Values from experiment

[experimental] NbSb2 (NbAs2 type): unit cell = a = 10.239 Å, b = 3.632 Å, c = 8.333 Å
[experimental] CuGaS2 (I-42d, chalcopyrite): unit cell = a = 5.351 Å, c = 10.484 Å
[experimental] FeO(OH) (δ (feroxyhyte)): unit cell = a = 2.93 Å, c = 4.6 Å
[experimental] (NH4)3FeF6 (Fm-3m): unit cell = a = 9.1 Å
[experimental] Cu(UO2)2(AsO4)2(H2O)8 (P4/nmm, metazeunerite): unit cell = a = 7.13 Å, c = 8.83 Å
[experimental] Al2O3 (chi): unit cell = a = 7.95 Å
[experimental] LiIO3 (P6322, hexagonal): unit cell = a = 5.481 Å, c = 5.172 Å
[experimental] Al4Ce (orthorhombic): unit cell = a = 4.395 Å
[experimental] Al0.975Cu0.025 (Fm-3m, A1 (fcc), solid solubility limit): unit cell = a = 4.039 Å
[experimental] OsO2 (tetragonal): unit cell = a = 4.519 Å, c = 3.196 Å
[experimental] Pd3Pb2 (P63mc, plumbopalladinite): unit cell = a = 4.47 Å, c = 5.719 Å
[experimental] RbTa2O5F (Fd-3m, pyrochlore): unit cell = a = 10.496 Å
[experimental] ZrMn2 (P63/mmc): unit cell = c = 8.271 Å
[experimental] YOF (R-3m): unit cell = a = 3.82 Å, c = 18.97 Å
[experimental] Ne (fcc): unit cell = a = 4.43 Å
[experimental] Hg14P14Pd72 (P4/mmm, powder, AsPd5Tl type): unit cell = a = 3.983 Å, c = 6.957 Å
[experimental] Cu2Te (fcc cubic): unit cell = a = 6.1 Å
[experimental] Ni5Hf (fcc): unit cell = a = 6.69 Å
[experimental] Sb2Se3: unit cell = a = 11.72 Å
[experimental] Na0.5Ca0.5Al1.5Si2.5O8 (labradorite): unit cell = a = 8.18 Å, b = 12.86 Å, c = 7.11 Å
[experimental] Ca5(PO4)3OH (P63/m, hydroxylapatite, 298 K): unit cell = a = 9.432 Å, c = 6.881 Å
[experimental] SrFe2As2 (I4/mmm, tetragonal, 300 K): unit cell = a = 3.92 Å, c = 12.4 Å
[experimental] MnB4 (β, tetragonal): unit cell = a = 6.28 Å, c = 8.38 Å
[experimental] Bi4Ti3O12 (pseudotetragonal cell): unit cell = a = 3.841 Å, c = 32.83 Å